Experiment gives Mo2B5 a melting point of 2210 °C.
Experiments find that WCl6 has a melting point of 279 °C.
Experiments find that Ar (solid) has a melting point of -189.3 °C.
Experiments find that K1.4Na2.6P2O7 (solid solution at melting minimum) has a melting point of 875 °C.
Experiments find that LiTa3O8 (H (high-temperature)) has a melting point of 1600 °C.
Experiment gives Bi2O3 (powder, DTA peak in Bi-Sr-Ca-Cu oxide/carbonate mixture) a melting point of 817 °C.
Experiment gives Fe2O3 a melting point of 1560 °C.
Experiment gives Rb3Ti2Br9 a melting point of 647 °C.